As measured, ScS (Fm-3m, NaCl type, 298 K) is found to have a unit cell of a = 5.199 Å.
As measured, Ca10(PO4)6S (P63, powder, apatite) is found to have a unit cell of a = 9.456 Å, c = 6.841 Å.